Band gap
- Hg₃S₂Cl₂: 2.56 eV
- caesium tin chloride: 2.8 eV